Reported measurements

- CdS (in the basal plane, 300 K): linear thermal expansion coefficient (measured) 6.5 10⁻⁶/K
- Zr0.869Ti0.126Hf0.005 (polycrystal, cast alloy, 193 K): linear thermal expansion coefficient (measured) 5.5 10⁻⁶/K
- Ne (fcc, varies rapidly with temperature, 10 K): linear thermal expansion coefficient (measured) 340 10⁻⁶/K
- ZrO2 (P21/c, baddeleyite, mean linear coefficient, alpha_1000): linear thermal expansion coefficient (measured) 8.2 10⁻⁶/K